ZrTe5
Band gap: 0.07 eV

CsCdInTe3
Band gap: 1.78 eV